Values from experiment

## Po (R-3m, β, for Po-Po, 313 K)
Measured results
bond length: 3.373 Å

## CaAl2Si2O8 (primitive anorthite, shortest cation-oxygen distance, Ca(0) site, for Ca-O)
Measured results
bond length: 2.292 Å

## UBC (UBC type (oC12), for U-B)
Measured results
bond length: 2.69 Å

## Co(OH)Br (Pbca, β-Zn(OH)Cl type, shortest of several distances, for Co-O)
Measured results
bond length: 2.08 Å

## Rb2MnF4 (I4/mmm, K2NiF4 type, in-plane Mn-F(2) distance, for Mn-F, in the basal plane, 295 K)
Measured results
bond length: 2.1148 Å

## ErBa2Cu3O7 (Pmmm, orthorhombic, Cu(1)-O(1) bond, for Cu-O)
Measured results
bond length: 1.849 Å

## NiTa2O6 (P42/mnm, trirutile, shorter of two Ni-O distances, for Ni-O)
Measured results
bond length: 2.05 Å

## Ga0.26In0.74As0.58P0.42 (for Ga-P)
Measured results
bond length: 2.4 Å